When Eu (Im-3m, bcc) is measured, the heat capacity is 27.6 J/(mol K).
When K (Im-3m, bcc, 298 K) is measured, the heat capacity is 29.49 J/(mol K).
When BeO (bromellite, 298 K) is measured, the heat capacity is 25.56 J/(mol K).
Researchers measured Si (298 K) and found that its heat capacity is 19.87 J/(mol K).